Experimental results

- KMg3AlSi3O10(OH)2 (phlogopite, Fe2+ substituent, cis octahedral site, for Fe, 298 K): quadrupole splitting (experimental) 2.6 mm/s
- Dy2Fe23B3 (16c site, magnetically split, sample listed as amorphous, for Fe, 298 K): quadrupole splitting (experimental) 0.233 mm/s